## AlN (P63mc, film, wurtzite, epitaxial film)
Experimental results
elastic constant C44: 118 GPa